Measured properties

Cu3(PO4)2 (P-1, square-planar Cu site, longer pair, for Cu-O) by measurement -> bond length 1.982 Å
MnO2 (rutile type, other two of the six M-X bonds, for Mn-O) by measurement -> bond length 1.894 Å
ZrI3 (for Zr-I) by measurement -> bond length 2.88 Å
Al2SiO5 (kyanite, mean of six, octahedral Al(2) site, for Al-O) by measurement -> bond length 1.917 Å
CaS (Fm-3m, rocksalt, for Ca-S) by measurement -> bond length 2.8 Å
V4O7 (mean in octahedron 2 (V3-V4), for V-O) by measurement -> bond length 1.974 Å
K2MoOCl5 (halogen trans to O, for Mo-Cl) by measurement -> bond length 2.587 Å
Ba0.9La0.1Zr0.25Sn0.25In0.5O2.93H0.26 (hydrated at 250 °C, for (Zr,Sn,In)-O, 298 K) by measurement -> bond length 2.0974 Å
BaF2 (CaF2 type, for Ba-F) by measurement -> bond length 2.683 Å
InSe (R3m, for In-Se) by measurement -> bond length 2.64 Å
Cd0.74Zn1.76Fe(P2O7)2 (C2221, mean of six, Zn4 site, for Zn-O) by measurement -> bond length 2.181 Å
BaCl2(H2O)2 (water molecule 1, H-bond O...Cl 3.182 A, for O-H) by measurement -> bond length 0.967 Å